As measured, Ce0.9Fe3.5Co0.5Sb12 (polycrystal) is found to have a Young's modulus of 131 GPa.

As measured, SiC (ceramic, DSSiC grade, 293 K) is found to have a Young's modulus of 410 GPa.